Reported measurements

CaCO3 (R-3c, calcite, average for zero-porosity isotropic aggregate) was studied experimentally, and its transverse speed of sound equals 3.36 km/s.